formula	Néel temperature (lab-measured) [°C]
Fe2O3 (hematite (α), canted antiferromagnet above the Morin transition)	675
Cr (approximate, from elastic anomaly)	37
Nd (dhcp)	-253
Cr	40
FeS	305
MnCO3 (rhodochrosite)	-243